Q: What melting point has been measured for CuSbS2?
A: 542 °C.

Task: give the experimental result for Gd3Ga5O12 (Ia-3d, garnet).
Answer: melting point 1720 °C

Task: give the experimental result for Cu2HgSiS4 (incongruent).
Answer: melting point 859 °C

Q: What melting point has been measured for VF5 (MoOF4 type)?
A: 19 °C.

Q: What melting point has been measured for KNH2?
A: 330 °C.

Q: What melting point has been measured for Pb5Sb4S11 (boulangerite, incongruent, to Pb3Sb4S9 and melt)?
A: 638 °C.

Q: What melting point has been measured for Li7U6F31 (incongruent)?
A: 610 °C.

Q: What melting point has been measured for Al2(MoO4)3?
A: 950 °C.

Q: What melting point has been measured for Rb3VF6?
A: 1128 °C.

Q: What melting point has been measured for NaLiCO3?
A: 514 °C.

Task: give the experimental result for Bi2Te3.
Answer: melting point 586 °C

Q: What melting point has been measured for Zr3Si2 (incongruent, peritectic)?
A: 2210 °C.